Q: What core-level binding energy has been measured for Gd (4d, 9D multiplet component, for Gd)?
A: 142.6 eV.

Task: give the experimental result for Sc (2p3/2, apparently relative to vacuum level, for Sc).
Answer: core-level binding energy 402.15 eV

Q: What core-level binding energy has been measured for KBrO3 (2p3/2, for Br)?
A: 1553.9 eV.

Q: What core-level binding energy has been measured for U (5d3/2, for U)?
A: 102.8 eV.

Task: give the experimental result for La0.50Sr0.50CrO3 (2p3/2, Cr3+ component, C 1s at 284.8 eV, for Cr).
Answer: core-level binding energy 576 eV

Q: What core-level binding energy has been measured for Sn (3d3/2, for Sn)?
A: 492.68 eV.

Q: What core-level binding energy has been measured for Pb2P2S6 (2p, C 1s at 285.0 eV, for P)?
A: 133.4 eV.

Task: give the experimental result for V2O5 (film, V 2p, minor component of passive oxide layer on Ti6Al4V film, overlaps O 1s satellites, for V).
Answer: core-level binding energy 516.7 eV

Q: What core-level binding energy has been measured for U3O8 (4f7/2, U4+ component from peak fit, for U)?
A: 381.5 eV.

Task: give the experimental result for MoO3 (1s, C 1s set at 284.9 eV, for O).
Answer: core-level binding energy 530.4 eV

Q: What core-level binding energy has been measured for YH3 (3p3/2, for Y)?
A: 301 eV.

Q: What core-level binding energy has been measured for Y2O3 (film, 3d5/2, undoped film, for Y)?
A: 156.85 eV.